Values from experiment

Experiment gives Ag6Hg0.82GeS5.82 (cubic) a unit cell of a = 10.555 Å.
Experiment gives Zn3As2 (I41cd, α, tetragonal, 300 K) a unit cell of a = 11.779 Å, c = 23.643 Å.